Al2O3 (R-3c, sapphire) by measurement -> elastic constant C33 503 GPa